Laboratory data

As measured, B3N3H6Cl6 (Pnma) is found to have a density of 1.87 g/cm³.